{"formula": "CsI", "source": "experimental", "electron affinity [eV]": 0.3}
{"formula": "InN (approximate)", "source": "experimental", "electron affinity [eV]": 5.8}
{"formula": "Si (cubic)", "source": "experimental", "electron affinity [eV]": 4.05}
{"formula": "Si ((111) face)", "source": "experimental", "electron affinity [eV]": 4.05}
{"formula": "Si (diamond structure, 298 K)", "source": "experimental", "electron affinity [eV]": 4.05}
{"formula": "Nb2O5 (from conduction band minimum versus vacuum)", "source": "experimental", "electron affinity [eV]": 4.25}
{"formula": "Ge (diamond, 300 K)", "source": "experimental", "electron affinity [eV]": 4}
{"formula": "Na2KSb (p-type)", "source": "experimental", "electron affinity [eV]": 0.7}
{"formula": "GaAs ((100) face)", "source": "experimental", "electron affinity [eV]": 4}
{"formula": "ZrO2", "source": "experimental", "electron affinity [eV]": 2.07}
{"formula": "MnO2 (β, pyrolytic, high vacuum after heat treatment)", "source": "experimental", "electron affinity [eV]": 5.29}
{"formula": "CaO (approximate)", "source": "experimental", "electron affinity [eV]": 0.8}
{"formula": "Si (approximate)", "source": "experimental", "electron affinity [eV]": 4.15}